Reported measurements

[lab-measured] Ca2Al2Si3O10(OH)2 (prehnite): unit cell = a = 4.65 Å, b = 5.48 Å, c = 18.49 Å
[lab-measured] CaTh(PO4)2 (brabantite, natural mineral, heated): unit cell = a = 6.72 Å, b = 6.92 Å, c = 6.44 Å
[lab-measured] Ni(NH3)6(SO3F)2 (Fm-3m, K2PtCl6 type (J1_1)): unit cell = a = 11.48 Å
[lab-measured] AlB12 (α): unit cell = a = 10.16 Å, c = 14.28 Å
[lab-measured] Pd5GaP (tetragonal): unit cell = a = 3.87 Å, c = 6.74 Å
[lab-measured] PbCuTe2O7: unit cell = a = 7.2 Å, b = 15.05 Å, c = 5.47 Å
[lab-measured] Mg2B6O11(H2O)15 (inderite): unit cell = a = 12.12 Å, b = 13.18 Å, c = 6.83 Å
[lab-measured] K4(UO2)(CO3)3: unit cell = a = 10.24 Å, b = 9.2 Å, c = 12.22 Å
[lab-measured] DyCo6Ge6 (P6/mmm, YCo6Ge6 type): unit cell = a = 5.08 Å, c = 3.92 Å
[lab-measured] ScO(OH) (γ, boehmite type): unit cell = b = 13.04 Å
[lab-measured] RbAgF3 (I4/mcm, tetragonal distorted perovskite): unit cell = a = 6.33 Å, c = 8.44 Å
[lab-measured] (NH4)5Fe3(SO4)6O(H2O)7 (carlsonite): unit cell = a = 9.59 Å, b = 9.77 Å, c = 18.4 Å
[lab-measured] H2O (ice, hexagonal): unit cell = a = 4.52 Å, c = 7.37 Å
[lab-measured] RuP2 (loellingite, 298 K): unit cell = c = 2.87 Å
[lab-measured] MgCd (B19): unit cell = a = 5.01 Å, b = 3.22 Å, c = 5.27 Å
[lab-measured] Ni3S4 (Fd-3m): unit cell = a = 9.48 Å
[lab-measured] Tc4Si7 (P-4c2, 298 K): unit cell = a = 5.74 Å, c = 18.1 Å
[lab-measured] Sm (α, rhombohedral, hexagonal cell, 298 K): unit cell = a = 3.62 Å, c = 26.25 Å
[lab-measured] Er (hcp): unit cell = a = 3.56 Å, c = 5.59 Å
[lab-measured] HCs3(TiO)3.5(GeO)0.5(GeO4)2.5(SiO4)0.5(H2O)4 (tetragonal pharmacosiderite): unit cell = c = 7.97 Å
[lab-measured] NaBrO3 (gamma-irradiated to 19.94 Mrad): unit cell = a = 6.71 Å
[lab-measured] BC4N (cubic, nanostructured bulk): unit cell = a = 3.59 Å
[lab-measured] Cu2SnS3 (F-43m, disordered ZnS type): unit cell = a = 5.43 Å
[lab-measured] Ca2SiS4 (orthorhombic): unit cell = c = 6.17 Å